Values from experiment

composition	static permittivity (experimental)
(Pb0.94Sr0.06)(Ti0.47Zr0.53)O3 (ceramic, perovskite, poled ceramic, along poling axis, constant stress, along c, 298 K)	1300
Ca0.8Li0.1Nd0.1TiO3 (ceramic, at microwave frequency)	134